Mn7SiO12 (I41/acd, braunite) | measured | unit cell a = 9.432 Å, c = 18.703 Å
Co3V2O8 (P4332, powder, cubic metastable vacancy-ordered spinel) | measured | unit cell a = 8.324 Å
Sr(Cr0.5U0.5)O3 ((NH4)3FeF6 type) | measured | unit cell a = 8.09 Å
AgO (tetragonal) | measured | unit cell a = 4.816 Å, c = 4.548 Å
MgAl4O7 (cubic) | measured | unit cell a = 8.02 Å
Zr (P63/mmc, α, hcp, contains about 2% Hf, 950 K) | measured | unit cell a = 3.246 Å, c = 5.185 Å
NaTm9(SiO4)6O2 (P63/m, powder, apatite) | measured | unit cell a = 9.31 Å, c = 6.688 Å
CdI2 (P-3m1, CdI2 type) | measured | unit cell a = 4.24 Å
La1.85Sr0.15CuO4 (low-temperature orthorhombic, Bmab setting, 7 K) | measured | unit cell a = 5.324 Å, b = 5.348 Å, c = 13.2 Å
PbMg0.25Mn0.25Nb0.5O3 (Pm-3m, cubic perovskite) | measured | unit cell a = 4.018 Å
Cu2FeSn (Fm-3m, Cu2MnAl type, high-temperature phase) | measured | unit cell a = 5.932 Å
Y0.5Nd0.5SrBaCu3O6.94 (polycrystal, orthorhombic perovskite, argon-heated then oxygen-annealed) | measured | unit cell a = 3.81 Å, b = 3.86 Å, c = 11.57 Å
Pt12Si5 (P4/n, Pt12Si5 type) | measured | unit cell a = 13.395 Å, c = 5.54 Å
Rb2ReF6 (hexagonal) | measured | unit cell a = 6.01 Å, c = 4.77 Å
Ca3Zn3Te2O12 (cubic) | measured | unit cell a = 12.58 Å
Li5Zn8Fe5(GeO4)9 (mixed spinel) | measured | unit cell a = 8.275 Å
Li2ZnGe3O8 (cubic mixed spinel) | measured | unit cell a = 8.19 Å
Sc2MnIr5B2 (P4/mbm, Ti3Co5B2 type, 298 K) | measured | unit cell a = 9.405 Å, c = 3.043 Å
DyFe6.4Ga5.6 (I4/mmm, ThMn12 type) | measured | unit cell a = 8.591 Å, c = 5.056 Å
Rb2Ni2(SO4)3 (P213, langbeinite) | measured | unit cell a = 9.93 Å
FeTe1.90 (marcasite type) | measured | unit cell a = 5.261 Å, b = 6.264 Å, c = 3.872 Å
GaSe (9R) | measured | unit cell a = 3.75 Å, c = 71.73 Å
Ca6(SiO4)(Si3O10) (kilchoanite) | measured | unit cell a = 11.42 Å, b = 5.09 Å, c = 21.95 Å
Mn4Al11 (δ(Mn-Al), triclinic) | measured | unit cell a = 5.092 Å, b = 8.862 Å, c = 5.047 Å
Sr0.58Ba0.30Ca0.15Al2Si6O16(H2O)4.9 (brewsterite) | measured | unit cell a = 6.772 Å, b = 17.51 Å, c = 7.744 Å
PtGe (orthorhombic) | measured | unit cell a = 6.09 Å, b = 5.73 Å, c = 3.71 Å
ErCl3 | measured | unit cell a = 6.81 Å, b = 11.79 Å, c = 6.39 Å
NaFe3(OH)4(PO4)2(H2O)2 (P41212, cyrilovite) | measured | unit cell a = 7.325 Å, c = 19.328 Å
Fe1.75Cr1.25O4 (Fd-3m, spinel, 298 K) | measured | unit cell a = 8.408 Å
GeSb2Te4 (Fm-3m, NaCl-type) | measured | unit cell a = 6.044 Å
(PbS)1.12VS2 (monoclinic misfit layer, PbS sublattice) | measured | unit cell a = 5.807 Å
Ti0.962Ru0.038 (Im-3m, β (bcc)) | measured | unit cell a = 3.261 Å